Values from experiment

| composition | core-level binding energy [eV], lab-measured |
|---|---|
| Sb (4s, for Sb) | 153.2 |
| Y (3d5/2, for Y) | 156 |
| CsBr (3s1/2, for Br) | 254.5 |
| Co (cobalt metal, for Co) | 778.2 |
| CaO (film, O 1s, fitted oxide component in thin oxidised Ca layer on SiO2, unheated, for O) | 528.45 |
| ZrO2 (film, tetragonal, Zr 3d5/2, as-deposited film, for Zr) | 181.7 |
| Ca5(PO4)3F (fluorapatite, F 1s, for F) | 684.3 |
| Te (3p1/2, for Te) | 870.1 |
| Na (1s, apparently relative to vacuum level, for Na) | 1074 |
| Cu2ZnSnS4 (2p1/2, for Zn) | 1045.4 |
| ZrO2 (O 1s, for O) | 530.1 |
| FeOOH (O 1s, oxide O2- component, for O) | 529.1 |
| Pt (4p1/2, for Pt) | 609.2 |
| YF3 (3p1/2, for Y) | 314 |
| K3Cr(CN)6 (2s, for Cr) | 697 |
| WO3 (film, 4f5/2, electrodeposited, possibly partly hydrated, for W) | 37.6 |
| NiO (film, 1s, lattice oxide component in nonstoichiometric NiOx film, for O) | 529.2 |
| Bi (3d3/2, for Bi) | 2688 |
| Pr (4d, spin-orbit pair not separated, for Pr) | 115.1 |
| Fe2O3 (Fe 2p, for Fe) | 711 |
| Pt0.2Au0.8 (4f7/2, for Pt) | 70.6 |
| InF3 (1s, for F) | 685 |
| Ti (2s, for Ti) | 561.1 |
| Rh (3p3/2, for Rh) | 496.5 |
| S (2p3/2, for S) | 162.5 |
| LiNi0.75Co0.15Mn0.1O2 (R-3m, 2p3/2, Co3+, for Co) | 780.1 |
| FeOOH (Fe 2p3/2, in corrosion product on steel, for Fe) | 712.1 |
| K2Pd(SCN)4 (3d5/2, for Pd) | 337 |
| TaS2 (1T, 4f7/2, for Ta) | 24.2 |
| NH4Cl (solid, N 1s, referenced to C 1s = 284.6 eV, for N) | 401.8 |
| Sc (2p3/2, relative to Fermi level, for Sc) | 398.6 |
| RuO2 (rutile, 1s, bulk component, for O) | 529.5 |